Measurements on Cu0.603Ag0.129Au0.268 (fcc, main ternary interdiffusion coefficient, Au solvent-fixed frame, for Cu, 998 K) yield a diffusion coefficient of 2.3e-10 cm²/s. Measurements on SiO2 (amorphous, film, high B2O3 vapour pressure, for B, 1473 K) yield a diffusion coefficient of 6.2e-15 cm²/s. By experiment, one obtains for Cu (for Cu, 1173 K) a diffusion coefficient of 3.58e-10 cm²/s. Measurements on Fe (Armco iron, gas carburizing, for C, 1073 K) yield a diffusion coefficient of 1.5e-08 cm²/s. Measurements on Ag0.94Cu0.06I (for Cu, 613 K) yield a diffusion coefficient of 2.7e-05 cm²/s. Measurements on Au0.05Cu0.95 (polycrystal, for Cu, 1133 K) yield a diffusion coefficient of 2.48e-10 cm²/s. Measurements on CoO (oxygen pressure 1 atm, for Co, 1273 K) yield a diffusion coefficient of 2.6e-09 cm²/s. Measurements on NiO (Ni1-xO at 0.85 of melting temperature, for O, 1896 K) yield a diffusion coefficient of 7e-14 cm²/s. Measurements on Fe (α, for N, 1073 K) yield a diffusion coefficient of 1.3e-06 cm²/s. By experiment, one obtains for GaAs (GaS source, As overpressure 1 atm, for S, 1098 K) a diffusion coefficient of 3.5e-13 cm²/s. Measurements on Co0.9Ga0.0667O (polycrystal, tracer diffusion, 90-95% dense, for Ga, 1783 K) yield a diffusion coefficient of 1.82e-07 cm²/s. Measurements on V9Zr9Ti82 (ternary interdiffusion, main coefficient, Ti as solvent, solvent-fixed frame, for Zr, 1073 K) yield a diffusion coefficient of 4.4e-10 cm²/s. By experiment, one obtains for Si (effective diffusivity from in-diffusion profile, vacancy-controlled (Frank-Turnbull), for Au, 973 K) a diffusion coefficient of 8.4e-14 cm²/s. By experiment, one obtains for SiO2 (amorphous, literature values vary by orders of magnitude with concentration and ambient, for Sb, 1373 K) a diffusion coefficient of 9.9e-17 cm²/s. Measurements on Fe0.9S (for Fe, 1073 K) yield a diffusion coefficient of 1.3e-07 cm²/s. By experiment, one obtains for La0.90Sr0.10MnO3 (tracer D*, 1 atm O2, for O, 1273 K) a diffusion coefficient of 4.78e-12 cm²/s. By experiment, one obtains for Cu0.7454Zn0.2546 (interdiffusion, 26 wt% Zn, for Zn, 1023 K) a diffusion coefficient of 6.1e-09 cm²/s. Measurements on KAlSi3O8 (orthoclase, for Na, 1123 K) yield a diffusion coefficient of 5e-11 cm²/s. By experiment, one obtains for Fe (Im-3m, α, ferromagnetic, for Cu, 1024 K) a diffusion coefficient of 8.26e-13 cm²/s. By experiment, one obtains for Si (interstitial diffusion, approximate, for Au, 1073 K) a diffusion coefficient of 4e-06 cm²/s. By experiment, one obtains for AlN (approximate, substitutional impurity, for O, 1723 K) a diffusion coefficient of 5e-14 cm²/s. By experiment, one obtains for Si (for Os, 1553 K) a diffusion coefficient of 2e-06 cm²/s. Measurements on Co0.103Ni0.314Fe0.583 (ternary interdiffusion, main coefficient, Fe as solvent, for Ni, 1588 K) yield a diffusion coefficient of 7.1e-10 cm²/s. Measurements on Cu (polycrystal, for Zn, 1167 K) yield a diffusion coefficient of 9.66e-10 cm²/s.